Laboratory data

Q: What unit cell has been measured for Fe (Fm-3m, γ, fcc (A1), phase stable 909 to 1403 C)?
A: a = 3.64 Å.

Q: What unit cell has been measured for Sb2Te3 (R-3m, tetradymite, 298 K)?
A: a = 4.25 Å, c = 30.3 Å.

Q: What unit cell has been measured for BaSO4?
A: a = 8.882 Å, b = 5.456 Å, c = 7.155 Å.

Task: give the experimental result for CaBr2.
Answer: unit cell a = 6.584 Å, b = 6.871 Å, c = 4.342 Å

Task: give the experimental result for Ca0.92Na0.04Y0.02Ti0.66Al0.29Fe0.02Mg0.02SiO5 (titanite, natural, annealed at 1000 C, 298 K).
Answer: unit cell a = 7.033 Å, b = 8.675 Å, c = 6.53 Å

Q: What unit cell has been measured for K2Ca4Si7O18(OH)F (tokkoite)?
A: a = 10.438 Å, b = 12.511 Å, c = 7.112 Å.

Task: give the experimental result for HoBa2Cu3O7 (orthorhombic 123).
Answer: unit cell a = 3.825 Å

Task: give the experimental result for MoNi4 (I4/m, D1a).
Answer: unit cell a = 5.72 Å, c = 3.56 Å